Laboratory data

composition & method & unit cell \\
\hline
Y7O6F9 (fluorite-derived ordered superstructure, long-period superstructure repeat, ideal composition of assigned stacking) & experiment & c = 38.6 Å \\
MnVO3 (MnVO3 I, triclinic distorted ilmenite, 298 K) & experiment & a = 5.07 Å, b = 5.55 Å, c = 5.02 Å \\
K2Pt4S6 (P63, β) & experiment & a = 7.01 Å, c = 12.77 Å \\
CaAlSiN3 (orthorhombic) & experiment & c = 5.06 Å \\